Values from experiment

When ZnSe (infrared, from indices at 8, 10 and 12 um) is measured, the Abbe number is 57.9.